As measured, Ta (Im-3m, bcc, dilute limit, below 250 K, for H) is found to have a diffusion prefactor D0 of 2.8e-06 cm²/s.
As measured, InAs (for Cd, 873 to 1173 K) is found to have a diffusion prefactor D0 of 0.000435 cm²/s.
Fe (Fm-3m, γ, for H) was studied experimentally, and its diffusion prefactor D0 equals 0.0067 cm²/s.
CdS (for Cu, 673 to 973 K) was studied experimentally, and its diffusion prefactor D0 equals 0.0015 cm²/s.
As measured, InSb (for Cd) is found to have a diffusion prefactor D0 of 1.23e-09 cm²/s.
Fe (polycrystal, γ, for Ni) was studied experimentally, and its diffusion prefactor D0 equals 0.77 cm²/s.
Zn64.2Mg26.4Ho9.4 (icosahedral quasicrystal, for Zn) was studied experimentally, and its diffusion prefactor D0 equals 39 cm²/s.
Si (for Ge, 1498 to 1598 K) was studied experimentally, and its diffusion prefactor D0 equals 1535 cm²/s.
W (lattice diffusion, for Th) was studied experimentally, and its diffusion prefactor D0 equals 1 cm²/s.
Si (intrinsic Si, doubly negative vacancy component, for P) was studied experimentally, and its diffusion prefactor D0 equals 44.2 cm²/s.
Fe (γ, for C) was studied experimentally, and its diffusion prefactor D0 equals 0.0761 cm²/s.
Cu6Sn5 (η, tracer, bulk, for Cu) was studied experimentally, and its diffusion prefactor D0 equals 0.00062 cm²/s.
As measured, Zr (for Li, 1048 to 1123 K) is found to have a diffusion prefactor D0 of 0.73 cm²/s.
Ti (beta, second of two exponential terms, for Mo, 1173 to 1923 K) was studied experimentally, and its diffusion prefactor D0 equals 20 cm²/s.
Ta (Im-3m, bcc, dilute H, above 270 K, for H) was studied experimentally, and its diffusion prefactor D0 equals 0.00044 cm²/s.
Sn (body-centred tetragonal, for Ag, along c, 403 to 503 K) was studied experimentally, and its diffusion prefactor D0 equals 0.0071 cm²/s.